Measured properties

compound & method & heat capacity [J/(mol K)] \\
\hline
Hf (P63/mmc, hcp, 298 K) & experiment & 26.2 \\
CaSO4(H2O)0.5 (298 K) & experiment & 120 \\
CdSnAs2 (chalcopyrite) & experiment & 97.6 \\
Np (α, 298.15 K) & experiment & 29.62 \\
SrBr2 (298 K) & experiment & 75 \\
TiO (α, 298.15 K) & experiment & 39.94 \\
Eu2O3 (298 K) & experiment & 122.2 \\
SiO2 (300 K) & experiment & 45 \\
Th (Fm-3m, α, fcc, 298 K) & experiment & 26.24 \\
HgS (300 K) & experiment & 50.25 \\
FeS (298.15 K) & experiment & 50.5 \\
Os (cph, 273 K) & experiment & 24.6 \\
UAs (298 K) & experiment & 57.9 \\
BaSO4 & experiment & 104.3 \\
Mg (mean over the range, 273 to 373 K) & experiment & 25.2 \\
Ti (298 K) & experiment & 24.98 \\
Ba (Im-3m, bcc, 298.15 K) & experiment & 28.09 \\
Pt & experiment & 26.47 \\
Na2O (298 K) & experiment & 69.12 \\
KCl (273 K) & experiment & 50.68 \\
SiO2 (amorphous, fused silica, 300 K) & experiment & 44.7 \\
NbB2 (298.16 K) & experiment & 49.41 \\
SiO2 (amorphous, film, thermal oxide, 298 K) & experiment & 44.4 \\
Pb & experiment & 25.92 \\
Al2O3 (ceramic, sintered alumina, 293 K) & experiment & 85.5 \\
Be (mean over 0-100 C, 273 to 373 K) & experiment & 16.45 \\
Ir (mean over temperature range, 291 to 373 K) & experiment & 25.9 \\
K (bcc, 293 K) & experiment & 29.6 \\
Se (black, 298 K) & experiment & 25 \\
BeO (α, 298 K) & experiment & 25.56 \\
Bi (298 K) & experiment & 26.14 \\
Fe (298 K) & experiment & 25.589 \\